Measured properties

Researchers measured Fe (Fm-3m, film, fcc, metastable fcc, epitaxial, high-spin, lattice constant 3.65 A) and found that its saturation moment per atom is 2.5 μB.
When Ir1.07Mn1.07Sn0.86 (F-43m, C1_b half-Heusler) is measured, the saturation moment per atom is 0.8 μB.
Researchers measured ZrZn2 and found that its saturation moment per atom is 0.057 μB.
When CoFe2O4 is measured, the saturation moment per atom is 0.47 μB.
Researchers measured Co (Fm-3m, fcc) and found that its saturation moment per atom is 1.8 μB.
When Y2Co14B (average per Co atom, 4.2 K) is measured, the saturation moment per atom is 1.1 μB.
When Gd5Si4 (orthorhombic) is measured, the saturation moment per atom is 4 μB.
Researchers measured Cu2MnSn and found that its saturation moment per atom is 1 μB.